Measured properties

formula & method & unit cell \\
\hline
NaEuS2 (R-3m, α-NaFeO2 type) & experiment & a = 4.042 Å, c = 19.92 Å \\
SrPd2Ge2 (I4/mmm, polycrystal, ThCr2Si2 type) & experiment & a = 4.422 Å, c = 10.131 Å \\
CaFe4O7 (hexagonal) & experiment & a = 5.99 Å, c = 31.12 Å \\
SmBa2Cu3O7 (orthorhombic) & experiment & b = 3.906 Å \\
La1.85Sr0.15Cu0.99Zn0.01O4 (powder) & experiment & a = 3.795 Å, c = 13.219 Å \\
DySBr (powder, FeOCl type) & experiment & a = 5.35 Å, b = 4.02 Å, c = 8.08 Å \\
Cu2FeSn3S8 (rhodostannite, tetragonal) & experiment & c = 10.339 Å \\
CaSO4(H2O)2 (monoclinic) & experiment & a = 5.68 Å, b = 15.18 Å, c = 6.52 Å \\
Cu3TmSe3 (trigonal, Cu2Gd2/3Se2 type) & experiment & a = 4.021 Å, c = 6.551 Å \\
CuBe (Pm-3m, CsCl type) & experiment & a = 2.695 Å \\
LiH (Fm-3m, NaCl type (B1)) & experiment & a = 4.09 Å \\
BaCeO3 (orthorhombic perovskite, Pbnm setting) & experiment & a = 6.216 Å, b = 6.236 Å, c = 8.777 Å \\
Mg2BP2O7(OH)3 (triclinic) & experiment & a = 6.452 Å, b = 6.455 Å, c = 8.36 Å \\
FePd(CN)6(H2O) (cubic Prussian Blue type) & experiment & a = 10.61 Å \\
La1.83Sr0.17CuO4 (I4/mmm, powder, K2NiF4 type) & experiment & a = 3.764 Å, c = 13.175 Å \\
Ba3Zn0.3Co0.7NbTaO9 (ceramic, perovskite) & experiment & a = 5.776 Å, c = 7.087 Å \\